As measured, Si (with InP, Si's edge is higher) is found to have a size of the valence band offset of 0.57 eV.
As measured, GaSb ((110) face, amorphous Ge on GaSb(110), staggered gaps, with Ge) is found to have a size of the valence band offset of 0.2 eV.
InN (film, nonpolar a-plane cleaved, intrinsic, with GaN, InN's edge is higher) was studied experimentally, and its size of the valence band offset equals 0.8 eV.
Al2O3 (film, ALD oxide, strained InGaAs on GaAs, with In0.25Ga0.75As, In0.25Ga0.75As's edge is higher) was studied experimentally, and its size of the valence band offset equals 3.86 eV.